Values from experiment

[measured] VC (cubic): microindentation hardness = 2090 kgf/mm²
[measured] Al0.484Mg0.516 (polycrystal, γ, 50 g load): microindentation hardness = 228 kgf/mm²
[measured] CoAl: microindentation hardness = 530 kgf/mm²
[measured] Sn (metallurgical (not electrodeposited)): microindentation hardness = 3.5 kgf/mm²
[measured] ZrN: microindentation hardness = 1480 kgf/mm²
[measured] TlAsSe2 (amorphous): microindentation hardness = 92 kgf/mm²
[measured] B4C (polycrystal, 200 g load, pyrolytic deposit): microindentation hardness = 4750 kgf/mm²
[measured] C (amorphous, film, a-C, sputtered at 300 W): microindentation hardness = 1350 kgf/mm²
[measured] TiC (20 g load): microindentation hardness = 3200 kgf/mm²
[measured] CaSO4(H2O)2 (gypsum): microindentation hardness = 36 kgf/mm²
[measured] ThO2 (Fm-3m, fluorite): microindentation hardness = 945 kgf/mm²
[measured] ZrC: microindentation hardness = 2625 kgf/mm²
[measured] Mo (100 g load): microindentation hardness = 190 kgf/mm²
[measured] Ti5Si3 (100 g load): microindentation hardness = 986 kgf/mm²
[measured] ZnGeP2 (Knoop or Vickers, 50 g load): microindentation hardness = 1020 kgf/mm²
[measured] AgInSe2 (I-42d, chalcopyrite): microindentation hardness = 187 kgf/mm²
[measured] TiC (fcc): microindentation hardness = 2988 kgf/mm²
[measured] ZrC (50 g load): microindentation hardness = 2600 kgf/mm²
[measured] VC: microindentation hardness = 2094 kgf/mm²
[measured] Gd2O3 (cubic): microindentation hardness = 486 kgf/mm²
[measured] RhBi2 (α, 10 g load, mean value): microindentation hardness = 230 kgf/mm²
[measured] TiB2 (ceramic, approximate, high-pressure hot-pressed, 95% dense, 298 K): microindentation hardness = 3600 kgf/mm²
[measured] UO2 (cubic): microindentation hardness = 600 kgf/mm²
[measured] Cu2SnTe3 (F-43m, B3): microindentation hardness = 201 kgf/mm²
[measured] TiB2: microindentation hardness = 3300 kgf/mm²
[measured] LaS ((100) face, 50 g load, cleavage plane): microindentation hardness = 150 kgf/mm²
[measured] Nb3B2 (50 g load): microindentation hardness = 2290 kgf/mm²
[measured] In0.48Ga0.52As (load 50 g, extrapolated to crack-free impressions): microindentation hardness = 629.5 kgf/mm²
[measured] TaC (cubic): microindentation hardness = 1800 kgf/mm²
[measured] As4S (duranusite, 25 g load): microindentation hardness = 58 kgf/mm²
[measured] TiB2 (hexagonal): microindentation hardness = 3400 kgf/mm²
[measured] ScB2 (load 200 g): microindentation hardness = 1780 kgf/mm²